Laboratory data

KH2PO4 (293 K) by measurement -> elastic constant C12 -6.27 GPa
CaF2 (Fm-3m, fluorspar, 298 K) by measurement -> elastic constant C12 44.8 GPa
Ti (P63/mmc, α, hexagonal close-packed, adiabatic, 298 K) by measurement -> elastic constant C12 92 GPa
AlSb (F-43m, sphalerite, 300 K) by measurement -> elastic constant C12 44.29 GPa
InAs (F-43m, cubic ZnS structure) by measurement -> elastic constant C12 45.3 GPa
(Fe0.08Ca0.85Mn0.07)3Al2Si3O12 (garnet) by measurement -> elastic constant C12 98.3 GPa
Mg2SiO4 (β) by measurement -> elastic constant C12 75 GPa
Fe2SiO4 (fayalite, 500 K) by measurement -> elastic constant C12 91.1 GPa
Tl (hexagonal, 300 K) by measurement -> elastic constant C12 35.4 GPa
Fe2SiO4 (fayalite (olivine), adiabatic, recommended values, 298 K) by measurement -> elastic constant C12 94 GPa
InAs0.91Sb0.09 by measurement -> elastic constant C12 40.4 GPa
SiC (α, hexagonal) by measurement -> elastic constant C12 95 GPa
Mg2SiO4 (forsterite, 300 K) by measurement -> elastic constant C12 66.2 GPa
BP (cubic, 298 K) by measurement -> elastic constant C12 100 GPa
KMg3AlSi3O10(OH)2 (phlogopite, natural crystal, monoclinic treated as hexagonal, 298 K) by measurement -> elastic constant C12 32.4 GPa
Cu (adiabatic, 0 K) by measurement -> elastic constant C12 124.9 GPa